Laboratory data

| formula | unit cell, measured |
|---|---|
| TiCuSi0.4Ge0.6 (E-phase, TiNiSi type, Pbnm setting) | a = 7.214 Å, b = 6.241 Å, c = 3.779 Å |
| MnO2 (ε, NiAs type) | a = 2.79 Å, c = 4.41 Å |
| C (P63mc, hexagonal graphite) | a = 2.461 Å, c = 6.708 Å |
| Bi2MoO6 (γ') | a = 15.91 Å, b = 15.8 Å, c = 17.19 Å |
| Ca10(PO4)6(OH)1.9F0.1 (P63/m, apatite) | c = 6.907 Å |
| RhPb2 (I4/mcm, CuAl2 type) | a = 6.651 Å |
| Ni3Fe (Fm-3m, awaruite) | a = 3.56 Å |
| Te (hexagonal A8, 298 K) | a = 4.457 Å, c = 5.927 Å |
| (NH4)2Fe(SO4)2(H2O)6 (mohrite) | a = 9.292 Å, b = 12.601 Å, c = 6.249 Å |
| Ag2GeS3 (orthorhombic) | b = 7.079 Å |
| Pb5(AsO4)3Cl (mimetite) | a = 10.29 Å, c = 7.45 Å |
| Sn3Bi2Se6 (orthorhombic) | a = 21.213 Å, b = 4.162 Å, c = 13.64 Å |
| I (orthorhombic) | a = 7.265 Å, b = 4.786 Å, c = 9.791 Å |
| LiMgP (filled fluorite type) | a = 6.02 Å |
| Pu2O2Te (tetragonal) | a = 6.33 Å, c = 11.66 Å |
| NaBa4Ge3S10Cl (hexagonal) | a = 9.765 Å, c = 12.058 Å |